For Nb₅SiB₂, the gap is zero. For Nb₃Sn, the gap is zero.